Measured properties

| compound | Curie temperature [K], lab-measured |
|---|---|
| EuB6 (approximate) | 15 |